The band gap is 0 eV for LaRhSi₂ and 0 eV for CeRh₃.